Measured properties

As measured, Ni6Fe2(OH)16CO3(H2O)4 (at 589 nm, reevesite, in the basal plane) is found to have a refractive index of 1.735.
ZrSiO4 (average over directions) was studied experimentally, and its refractive index equals 1.94.
As measured, LiF (at 430 nm, W-doped scintillator) is found to have a refractive index of 1.4.
As measured, CsBH4 (at 589 nm) is found to have a refractive index of 1.49.